Reported measurements

Ca3(AsO4)2(H2O)10 (rauenthalite) | measured | density 2.36 g/cm³
Si (film, polycrystalline silicon) | measured | density 2.32 g/cm³